Laboratory data

| compound | Debye temperature [K], measured |
|---|---|
| Zr0.25Nb0.75 (bcc) | 246 |
| Re (powder, calorimetric, 68 to 77 K) | 262 |
| KF (low-temperature limit, calorimetric) | 336 |
| KCl (high-temperature harmonic value, from entropy corrected to fixed volume, calorimetric) | 232 |